[lab-measured] Rh (polycrystal, 298 K): Young's modulus = 378.93 GPa
[lab-measured] Al2O3 (R-3c, sapphire): Young's modulus = 434.37 GPa
[lab-measured] Cr2N: Young's modulus = 355 GPa
[lab-measured] W (bcc): Young's modulus = 392.27 GPa
[lab-measured] Fe80P13C7 (amorphous, metallic glass): Young's modulus = 121.52 GPa
[lab-measured] B: Young's modulus = 450 GPa
[lab-measured] Zr0.5Hf0.5CoSn0.01Sb0.99 (polycrystal, half-Heusler): Young's modulus = 246.4 GPa
[lab-measured] SiC (ceramic, α, commercial sintered, density 3.07 g/cm3, 293 K): Young's modulus = 350 GPa
[lab-measured] Ti0.497Ni0.503 (polycrystal, austenite, shape-memory fiber, annealed 773 K and quenched): Young's modulus = 67 GPa
[lab-measured] Cu (polycrystal, annealed, 99.9% plus purity): Young's modulus = 117 GPa
[lab-measured] Pt (film): Young's modulus = 139.7 GPa
[lab-measured] MoSi2 (I4/mmm, tetragonal, about 95% dense, 5.966 g/cc, 298 K): Young's modulus = 379.5 GPa